Experimental results

- KBr: electronic permittivity (measured) 2.3
- CuI (γ): electronic permittivity (measured) 4.6
- GaAs0.55Sb0.45 (film, 77 K): electronic permittivity (measured) 11
- NaCl: electronic permittivity (measured) 2.4
- KAlSi3O8 (orthoclase, var. adularia, at optical frequencies, along c): electronic permittivity (measured) 2.3
- TeI (P-1, α): electronic permittivity (measured) 12
- NaN3: electronic permittivity (measured) 2.2
- NaBr (square of refractive index): electronic permittivity (measured) 2.6
- AlP: electronic permittivity (measured) 8
- LiF (290 K): electronic permittivity (measured) 1.9
- CaCO3 (aragonite, at optical frequencies, along b): electronic permittivity (measured) 2.8
- ZnO (P63mc, wurtzite, square of refractive index, 300 K): electronic permittivity (measured) 3.7
- GaP0.417As0.583 (300 K): electronic permittivity (measured) 10
- InAs (300 K): electronic permittivity (measured) 12
- KCl (at 5 K or lower, 5 K): electronic permittivity (measured) 2.2
- LiBr (table mostly at 300 K): electronic permittivity (measured) 3.2